Some typical values of the gap are 0 eV for Fe5Si3 and 0 eV for MnSi.